Values from experiment

| composition | Young's modulus [GPa], experimental |
|---|---|
| Lu (polycrystal, 300 K) | 69 |
| Ni80P20 (amorphous) | 102 |
| Cu (approximate, depends on sample preparation) | 124 |
| CaLa2S4 | 95 |